- K2BaBr4: melting point (lab-measured) 632 °C
- TlSnSe2 (incongruent): melting point (lab-measured) 490 °C
- In: melting point (lab-measured) 156.76 °C
- TaC0.89 (congruent, 47 at.% C): melting point (lab-measured) 3985 °C
- Cu (fcc): melting point (lab-measured) 1084 °C
- Mn2SiO4 (tephroite): melting point (lab-measured) 1347 °C
- K (bcc): melting point (lab-measured) 62.3 °C
- SmI2: melting point (lab-measured) 527 °C
- Tl2GeSe4 (incongruent): melting point (lab-measured) 324 °C
- Hg3Tl2SeS3 (incongruent): melting point (lab-measured) 400 °C
- CS2: melting point (lab-measured) -111 °C
- Th3Si2: melting point (lab-measured) 1850 °C